| formula | diffusion prefactor D0 [cm²/s], lab-measured |
|---|---|
| Al (for Cu, 706 to 925 K) | 0.647 |